Reported measurements

formula & method & vacancy migration energy [eV] \\
\hline
KCl (Fm-3m, NaCl structure, for Cl) & experiment & 0.99 \\
KF (for K) & experiment & 0.83 \\